| Crystal | Band gap (eV) |
|---|---|
| Ne | 21.58 |
| CeNi2Si2 | 0 |